- Fe (polycrystal, α, for W, 1028 to 1148 K): diffusion prefactor D0 (experimental) 0.29 cm²/s
- Pb (for Cd, 423 to 593 K): diffusion prefactor D0 (experimental) 0.41 cm²/s
- Cu (Fm-3m, fcc, tracer impurity, for Rh): diffusion prefactor D0 (experimental) 3.3 cm²/s
- Sn (β, for Sn, in the basal plane, 430 to 500 K): diffusion prefactor D0 (experimental) 10.7 cm²/s
- Ni (tritium, for H, 673 to 1273 K): diffusion prefactor D0 (experimental) 0.00432 cm²/s
- V (for H, 143 to 573 K): diffusion prefactor D0 (experimental) 0.00031 cm²/s
- Hf (Im-3m, β (bcc), for O): diffusion prefactor D0 (experimental) 0.32 cm²/s
- Fe (Im-3m, α, for H, 473 to 1043 K): diffusion prefactor D0 (experimental) 0.00093 cm²/s